Reported measurements

[experimental] Mo (cubic, 273 K): density = 10.228 g/cm³
[experimental] As2S3 (amorphous, bulk glass, type B): density = 3.15 g/cm³
[experimental] Li2SO4 (monoclinic, 298 K): density = 2.21 g/cm³
[experimental] PdAs2 (Pa-3, pyrite, calculated from the measured unit cell): density = 7.93 g/cm³
[experimental] H2O (P63/mmc, ice Ih): density = 0.93 g/cm³
[experimental] Ca (Fm-3m, fcc): density = 1.56 g/cm³
[experimental] LuBr3 (R-3): density = 5.17 g/cm³
[experimental] Bi2(MoO4)3: density = 5.95 g/cm³
[experimental] Ni: density = 8.82 g/cm³
[experimental] Gd3Fe5O12 (Ia-3d, powder, garnet, X-ray density, glycine/nitrate ratio 0.75): density = 6.46 g/cm³
[experimental] XeF6 (phase I, monoclinic): density = 3.56 g/cm³
[experimental] Ni(IO3)2 (yellow, 298 K): density = 5.02 g/cm³